composition	refractive index (lab-measured)
ThO2 (visible spectrum)	2.2
Al(OH)3 (at 589 nm, nordstrandite, triclinic)	1.58
GaP (F-43m, at 700 nm, zincblende)	3.2462
RbF (at 589 nm, cubic, 298 K)	1.398
NaCl (at 4300 nm)	1.5214
Mg2(PO4)(OH) (at 589 nm, holtedahlite, natural sample, in the basal plane)	1.599
Cr2(PO4)2(H2O) (at 589 nm, middle principal value)	1.81
SrSiO3 (at 589 nm, monoclinic, least principal value)	1.599
KAlSi3O8 (at 589 nm, microcline, middle principal value)	1.5223
VOSO4(H2O)5 (at 589 nm, least principal value)	1.548
MgF2 (polycrystal, at 6238 nm)	1.3122
MgO (at 2000 nm)	1.7085
Pb6As2O7Cl4 (at 589 nm, ecdemite, along c)	2.25
Ca5Si6O18H2(H2O)4 (at 589 nm, tobermorite)	1.571
CaFeSi2O6 (at 589 nm, hedenbergite, greatest principal value)	1.757
Na5P3O10 (at 589 nm, α, greatest principal value)	1.504
Zn3(BO3)2 (at 589 nm, least principal value)	1.669
Ca2Mn7Si10O28(OH)2(H2O)5 (P-1, at 589 nm, inesite, greatest principal value)	1.6519
GdCl3(H2O)6 (at 589 nm, least principal value)	1.565
NaCrSi2O6 (C2/c, at 589 nm, ureyite, greatest principal value)	1.762
Be3Al2Si6O18 (P6/mcc, at 589 nm, beryl, natural mineral, along c)	1.58
LiB3O5 (Pna21, at 1100 nm, greatest principal value)	1.6045
MgSeO4(H2O)6 (at 589 nm, monoclinic, greatest principal value)	1.491
K2ZrSi6O15 (P-1, at 589 nm, dalyite, middle principal value)	1.59